[measured] NaNO2: piezoelectric coefficient d32 = -2.8 pC/N
[measured] Ca3(VO4)2 (R3c, II, trigonal): piezoelectric coefficient d32 = 0.3 pC/N
[measured] LiGaO2 (orthorhombic): piezoelectric coefficient d32 = -4.7 pC/N
[measured] Ba2NaNb5O15 (293 K): piezoelectric coefficient d32 = -6.9 pC/N
[measured] NaNO2 (orthorhombic): piezoelectric coefficient d32 = -2.8 pC/N